Laboratory data

formula, source, heat of adsorption [eV]
"Ir ((111) face, metal-H bond energy, per H atom relative to free atom, for H)", measured, 2.7
"Au (desorption energy, sub-monolayer, for O2)", measured, 0.11
"Fe ((100) face, binding energy relative to free H atom, for H)", measured, 2.8
"Ta (zero coverage, for CO)", measured, 5.8
Ta (for C2H4), measured, 5.97
"W (adsorbed and desorbed as positive ion, for K+)", measured, 2.9
"W (extrapolated to zero coverage, per Cs atom, tungsten filament, for Cs)", measured, 2.7753
"Mo (polycrystal, mean desorption energy, neutrals and ions averaged, for Li)", measured, 3.14
Ta (for Br), measured, 2.7
"NaCl (binding energy of single adsorbed atoms, for Al)", measured, 0.6